| Material | Eg (eV) |
|---|---|
| LaNb3O9 | 3.22 |
| LaGaO3 | 4.4 |